Values from experiment

Experiments find that Ag (quasi-isotropic, 298 K) has a longitudinal speed of sound of 3.6 km/s.

Experiment gives Mg1.7Fe0.3SiO4 (Pnma, olivine) a longitudinal speed of sound of 8.2 km/s.

Experiments find that LiNbO3 (along [100]) has a longitudinal speed of sound of 6.5 km/s.

Experiments find that MgCO3 (R-3c, calcite type, Hill average of single-crystal stiffnesses, 298 K) has a longitudinal speed of sound of 8.2 km/s.

Experiments find that Fe0.92O (298 K) has a longitudinal speed of sound of 6.5 km/s.

Experiment gives KAl3Si3O10(OH)2 (muscovite, along [010]) a longitudinal speed of sound of 8 km/s.

Experiment gives SiO2 (β-quartz, Hill average from single-crystal constants, 1000 K) a longitudinal speed of sound of 7 km/s.

Experiment gives Al2O3 (R-3c, sapphire) a longitudinal speed of sound of 11 km/s.

Experiment gives Si (along [001], 298 K) a longitudinal speed of sound of 8.4 km/s.

Experiment gives GaSb (zincblende, along [001], 300 K) a longitudinal speed of sound of 4 km/s.

Experiment gives NaCl0.37Br0.63 (Fm-3m, rock salt, Hill average from single-crystal elastic constants, 300 K) a longitudinal speed of sound of 3.7 km/s.

Experiments find that Mg2GeO4 (Pnma, polycrystal, olivine structure, bulk density 4.028 g/cm3) has a longitudinal speed of sound of 7.4 km/s.

Experiment gives Mg2SiO4 (Pnma, forsterite, isotropic average from elastic moduli, 298 K) a longitudinal speed of sound of 8.6 km/s.

Experiment gives Pt a longitudinal speed of sound of 4.1 km/s.

Experiment gives W a longitudinal speed of sound of 5.2 km/s.

Experiments find that Ag (isotropic) has a longitudinal speed of sound of 3.6 km/s.

Experiment gives Mg0.85Fe0.15SiO3 (orthopyroxene, along [101]) a longitudinal speed of sound of 8 km/s.

Experiment gives Mg2SiO4 (forsterite, along [011]) a longitudinal speed of sound of 8.1 km/s.

Experiments find that Hf has a longitudinal speed of sound of 3.9 km/s.

Experiment gives ZnS (hexagonal, along [100], 293 K) a longitudinal speed of sound of 5.5 km/s.

Experiment gives Pb5(GeO4)(VO4)2 (along [010]) a longitudinal speed of sound of 3.1 km/s.

Experiments find that LiTaO3 (along c) has a longitudinal speed of sound of 6.2 km/s.

Experiment gives MgSiO3 (perovskite, isotropic aggregate value) a longitudinal speed of sound of 11 km/s.

Experiment gives CdS (along [100]) a longitudinal speed of sound of 4.2 km/s.

Experiment gives CdSnO3 (polycrystal, perovskite structure) a longitudinal speed of sound of 6.3 km/s.

Experiment gives CuBr (low temperature) a longitudinal speed of sound of 3.3 km/s.

Experiment gives Fe (α, along [100], 293 K) a longitudinal speed of sound of 5.5 km/s.

Experiment gives Mg1.86Fe0.14SiO4 (olivine, along [010]) a longitudinal speed of sound of 7.7 km/s.

Experiment gives SiO2 (quartz, along 45 deg to x and y axes) a longitudinal speed of sound of 5.8 km/s.

Experiment gives Na0.42Ca0.58Al1.58Si2.42O8 (plagioclase, along [110]) a longitudinal speed of sound of 7.4 km/s.

Experiment gives C60 (3D-polymerized fullerite, superhard, quenched after synthesis at 12.5 GPa and 1000 K) a longitudinal speed of sound of 17 km/s.

Experiments find that SiO2 (quartz) has a longitudinal speed of sound of 5.8 km/s.